Researchers measured CoZn13 (ζ) and found that its monoclinic angle β is 126.78 °.

When GaSbCl6 is measured, the monoclinic angle β is 101 °.

Researchers measured Ag2S (acanthite) and found that its monoclinic angle β is 125.5 °.

When Y2O2SO4 (powder) is measured, the monoclinic angle β is 107.38 °.

When K3P3O9 is measured, the monoclinic angle β is 102.18 °.

When Na3BN2 (monoclinic) is measured, the monoclinic angle β is 111.32 °.

When Na0.8Ti4O8 is measured, the monoclinic angle β is 106.85 °.

When PdBr2 (γ) is measured, the monoclinic angle β is 102.2 °.